Experimental results

Researchers measured Ti0.998915O0.001085 (P63/mmc, α (cph), dilute O solid solution, 294 K) and found that its unit cell is a = 2.951 Å, c = 4.683 Å.
When Hg3O2SO4 (P3121) is measured, the unit cell is a = 7.049 Å, c = 10.017 Å.
Researchers measured SiC (R3m, 51R) and found that its unit cell is a = 3.073 Å, c = 128.17 Å.
When Mo0.15Rh0.85 (P63/mmc, hcp, Rh-side limit of homogeneity range) is measured, the unit cell is a = 2.712 Å.
Researchers measured FeI2 (P-3m1, CdI2 type) and found that its unit cell is a = 4.04 Å, c = 6.75 Å.
Researchers measured Ca1.01Fe5.36Mg0.71Mn0.01Si1.96P1.98O16 (R-3m, harrisonite) and found that its unit cell is a = 6.248 Å, c = 26.802 Å.
When Co(CN)2(H2O)3 is measured, the unit cell is a = 10.12 Å.
When PH3 (Pn-3, cubic, low-temperature solid) is measured, the unit cell is a = 6.32 Å.
When PdSb (P63/mmc, NiAs type, 298 K) is measured, the unit cell is a = 4.078 Å, c = 5.593 Å.
When WO2 (monoclinic) is measured, the unit cell is c = 5.546 Å.
Researchers measured Al2O3 (γ, cF56) and found that its unit cell is a = 7.86 Å.
When MgCd (B19) is measured, the unit cell is a = 5 Å, b = 3.22 Å, c = 5.27 Å.
When HgTl2SnS4 (tetragonal) is measured, the unit cell is a = 7.857 Å.
When PrCu3Fe4O12 (Im-3, cubic AA'3B4O12-type perovskite) is measured, the unit cell is a = 7.404 Å.
Researchers measured Cu3BiS3 (wittichenite, low-temperature polymorph) and found that its unit cell is a = 7.723 Å, b = 10.395 Å, c = 6.715 Å.
When Fe2.52Si0.48O4 (powder, spinelloid V) is measured, the unit cell is b = 8.932 Å, c = 8.355 Å.
Researchers measured DyFeSi (P4/nmm, PbFCl type) and found that its unit cell is a = 3.961 Å, c = 6.745 Å.
When AuPb5SbTe2S12 (museumite) is measured, the unit cell is a = 4.361 Å, b = 6.618 Å, c = 20.858 Å.
When Ca2SiO4 (α) is measured, the unit cell is a = 5.45 Å, c = 7.03 Å.
Researchers measured PbTlAs5S9 (hutchinsonite) and found that its unit cell is a = 10.8 Å, b = 35.35 Å, c = 8.16 Å.
When GdAlO3 (GdFeO3 type) is measured, the unit cell is a = 5.247 Å, b = 5.304 Å, c = 7.447 Å.
When ZnS (P63mc, wurtzite) is measured, the unit cell is a = 3.82 Å, c = 6.238 Å.
Researchers measured AuCu (disordered cubic) and found that its unit cell is a = 3.85 Å.
When SnS2 (P-3m1, CdI2 type) is measured, the unit cell is a = 3.639 Å, c = 5.884 Å.
When Yb4NiB13 (P4/mnc, 298 K) is measured, the unit cell is c = 7.379 Å.
When SrBi2Ta2O9 (ceramic, layered perovskite) is measured, the unit cell is a = 5.521 Å, b = 5.514 Å.
When K5In3F14 (tetragonal) is measured, the unit cell is a = 7.933 Å, c = 11.882 Å.
When CaHI (P4/nmm, PbFCl type) is measured, the unit cell is a = 4.063 Å, c = 8.923 Å.
When La1.5Sr0.5CuO4 (I4/mmm, powder, K2NiF4 type, nominal Sr content, oxygen content not fixed) is measured, the unit cell is a = 3.768 Å, c = 13.22 Å.
When Tl (Im-3m, A2, phase stable above 230 C) is measured, the unit cell is a = 3.871 Å.
Researchers measured Ti3O5 (delta) and found that its unit cell is a = 9.965 Å, b = 5.06 Å, c = 7.211 Å.
Researchers measured (NH4)6(AuCl4)3Ag2Cl5 and found that its unit cell is a = 20.86 Å, b = 11.2 Å, c = 6.61 Å.